Reported measurements

| formula | spontaneous polarisation [μC/cm²], measured |
|---|---|
| NaNO2 (maximum spontaneous polarisation) | 11.5 |
| BaTiO3 (tetragonal, along c, 298 K) | 26 |
| Ba2NaNb5O15 (orthorhombic, tungsten bronze type, along c) | 40 |
| Ba0.4Sr0.6Nb2O6 (tungsten bronze, approximate) | 28 |
| Ba2NaNb5O15 (maximum (low-temperature saturation) value) | 40 |
| PbZr0.52Ti0.48O3 (film, polycrystalline sputtered film, composition of target) | 21.6 |
| LiNbO3 (Li/Nb = 0.95, Czochralski, 300 K) | 70 |
| Pb(Fe0.5Ta0.5)O3 (perovskite, may be a minimum value from hysteresis loops, 103 K) | 28 |
| (NH4)2Cd2(SO4)3 (pseudo-cubic axes, ferroelectric phase, along [100], 93 K) | 0.5 |
| LiTaO3 (LiNbO3 type, maximum spontaneous polarisation) | 50 |
| SbSI (263 K) | 25 |